| Crystal | E_g (eV) |
|---|---|
| Sr4Ta2O9 | 4.81 |
| SrEr2S4 | 3.54 |